Laboratory data

Experiments find that (K0.48Na0.52Nb0.95Sb0.05O3)0.96(Bi0.5(Na0.82K0.18)0.5ZrO3)0.04 (ceramic) has a ferroelectric Curie temperature of 227 °C. Experiment gives PbZr0.52Ti0.48O3 (tetragonal P4mm to paraelectric cubic) a ferroelectric Curie temperature of 380 °C. Experiment gives K0.5Na0.5Nb0.97Sb0.03O3 (ceramic, perovskite, textured, F001 97%) a ferroelectric Curie temperature of 352 °C. Experiment gives PbTa2O6 (orthorhombic) a ferroelectric Curie temperature of 260 °C.